Experimental results

[measured] ZnS (polycrystal, at 3300 nm, hot-pressed, microcrystalline): refractive index = 2.2
[measured] Zn3(PO4)2(H2O)4 (at 589 nm, hopeite, greatest principal value): refractive index = 1.6
[measured] NH4HF2 (Pmna, at 589 nm, orthorhombic F5_8, middle principal value): refractive index = 1.4
[measured] Sr4NaLiNb10O30 (at 633 nm, orthorhombic, greatest principal value, 298 K): refractive index = 2.3
[measured] PuO2 (at 589 nm): refractive index = 2.4
[measured] CaF2 (at 500 nm): refractive index = 1.4
[measured] Si (at 1550 nm): refractive index = 3.5
[measured] Mg2.92Mn1.75Zn2.33(SO4)(OH)12(H2O)4 (at 589 nm, δ-mooreite, middle principal value): refractive index = 1.6
[measured] CaHAsO4(H2O) (Pbcn, at 589 nm, haidingerite, middle principal value): refractive index = 1.6
[measured] Sb (red light): refractive index = 3.2
[measured] Ge33S67 (amorphous, film, at 632.8 nm, before light exposure): refractive index = 2.2
[measured] LiNbO3 (at 700 nm, in the basal plane): refractive index = 2.3